According to lab measurements, Al (298 K) has a Poisson's ratio of 0.337.
In the laboratory, CsI (Pm-3m, polycrystal, CsCl structure, Voigt-Reuss-Hill average of single-crystal constants, 298 K) shows a Poisson's ratio of 0.268.
In the laboratory, ZnS (polycrystal, CVD, standard grade) shows a Poisson's ratio of 0.29.
According to lab measurements, Al2O3 (R-3c, α-Al2O3, adiabatic, Hill average of single-crystal constants, 298 K) has a Poisson's ratio of 0.233.
According to lab measurements, Cu0.7Zn0.3 (polycrystal, brass, nominal 30% Zn, 293 K) has a Poisson's ratio of 0.35.
In the laboratory, SrFe12O19 (ceramic, 296 K) shows a Poisson's ratio of 0.28.
According to lab measurements, Sn (polycrystal, rolled) has a Poisson's ratio of 0.34.
According to lab measurements, MgO (ceramic, rough typical value) has a Poisson's ratio of 0.17.